Measured properties

By experiment, one obtains for Si (for As) an activation energy of diffusion of 390.7 kJ/mol. Measurements on Ti (β, low-temperature term of two-exponential fit, for Mn, 1200 to 1900 K) yield an activation energy of diffusion of 144 kJ/mol. Measurements on Ni0.566Cu0.434 (for Ni, 1258 to 1483 K) yield an activation energy of diffusion of 279.7 kJ/mol. By experiment, one obtains for MgO (polycrystal, Si-doped (about 2000 ppm), sintered at 1250 C, volume diffusion, for O, 1603 to 1643 K) an activation energy of diffusion of 753.1 kJ/mol. Measurements on Fe0.4Pd0.6 (polycrystal, for Fe, 1373 to 1523 K) yield an activation energy of diffusion of 258.7 kJ/mol. Measurements on Cr0.236Ni0.764 (polycrystal, for Cr, 1223 to 1473 K) yield an activation energy of diffusion of 295.5 kJ/mol. Measurements on Au (for Ge, 1010 to 1287 K) yield an activation energy of diffusion of 144.5 kJ/mol. Measurements on Ca5(PO4)3F (apatite, 3He, natural Durango apatite, proton-bombarded, for He) yield an activation energy of diffusion of 148 kJ/mol. Measurements on Fe (γ, for P, 1523 to 1673 K) yield an activation energy of diffusion of 273 kJ/mol. Measurements on Ti0.9Fe0.1 (β, chemical diffusion, for Fe, 973 to 1573 K) yield an activation energy of diffusion of 193.2 kJ/mol. By experiment, one obtains for Cu (for Cu, 971 to 1334 K) an activation energy of diffusion of 211 kJ/mol. By experiment, one obtains for Fe (α, for C, 308 to 1073 K) an activation energy of diffusion of 83.6 kJ/mol. Measurements on Au (first term of two-exponential fit, for Au, 603 to 1333 K) yield an activation energy of diffusion of 164.3 kJ/mol. Measurements on Na (polycrystal, second term of two-exponential fit, for Na, 195 to 371 K) yield an activation energy of diffusion of 35.71 kJ/mol. By experiment, one obtains for V (bcc, for V, 1323 to 1823 K) an activation energy of diffusion of 331.9 kJ/mol. By experiment, one obtains for Ni (for Fe, 1213 to 1373 K) an activation energy of diffusion of 255.4 kJ/mol. Measurements on Nb (for Nb, 1973 to 2373 K) yield an activation energy of diffusion of 397.7 kJ/mol. By experiment, one obtains for LaPO4 (P21/c, monazite, 3He, synthetic, proton-bombarded, 569 um grain, for He) an activation energy of diffusion of 183 kJ/mol. Measurements on Ti (for C, 873 to 1073 K) yield an activation energy of diffusion of 127.7 kJ/mol. By experiment, one obtains for Pr (polycrystal, β, for Fe, 1075 to 1180 K) an activation energy of diffusion of 43.5 kJ/mol. By experiment, one obtains for Zn (for Hg, in the basal plane, 533 to 686 K) an activation energy of diffusion of 84.4 kJ/mol. By experiment, one obtains for Al2O3 (polycrystal, α, for Al, 1943 to 2178 K) an activation energy of diffusion of 476.5 kJ/mol. By experiment, one obtains for ZrSiO4 (zircon, for He) an activation energy of diffusion of 169 kJ/mol. By experiment, one obtains for Fe (α, for Fe, 1081 to 1157 K) an activation energy of diffusion of 240.7 kJ/mol. By experiment, one obtains for Zr0.987Nb0.013 (for Zr, 1173 to 1473 K) an activation energy of diffusion of 138 kJ/mol. By experiment, one obtains for Nb0.80U0.20 (polycrystal, for Nb, 1823 to 2073 K) an activation energy of diffusion of 383.1 kJ/mol. By experiment, one obtains for Nb (Im-3m, bcc, for H) an activation energy of diffusion of 10.2 kJ/mol. By experiment, one obtains for Pr (polycrystal, α, for Co, 885 to 1036 K) an activation energy of diffusion of 68.7 kJ/mol. Measurements on Ag (volume (lattice) self-diffusion, for Ag) yield an activation energy of diffusion of 190 kJ/mol. Measurements on W (for Y, 1473 to 1873 K) yield an activation energy of diffusion of 285.1 kJ/mol. By experiment, one obtains for Pr (for Pr, 1100 to 1200 K) an activation energy of diffusion of 123 kJ/mol. By experiment, one obtains for Cr0.215Fe0.452Ni0.333 (polycrystal, for Cr, 1298 to 1548 K) an activation energy of diffusion of 282.8 kJ/mol.